Reported measurements

composition, source, Poisson's ratio
"Al2O3 (ceramic, Lucalox, 99.8% Al2O3, <0.2% voids)", experimental, 0.2363
"NaF (polycrystal, cubic, 293 K)", experimental, 0.24
"(Y2O3)0.91(ThO2)0.09 (polycrystal, cubic, 298 K)", experimental, 0.29
"KMnF3 (Pm-3m, cubic perovskite, Hill average of single-crystal elastic constants, 298 K)", experimental, 0.294
Pt (isotropic), experimental, 0.377
"Al (polycrystal, drawn rod)", experimental, 0.343
"Ba6Dy2Al4O15 (ceramic, about 96% dense ceramic, 298 K)", experimental, 0.221
Ti (>99% purity), experimental, 0.34